Researchers measured KTb(SO4)2 (powder, triclinic) and found that its unit cell is a = 6.83 Å, b = 5.34 Å, c = 8.89 Å.
When Nb2SnC (211 MAX phase) is measured, the unit cell is a = 3.24 Å, c = 13.8 Å.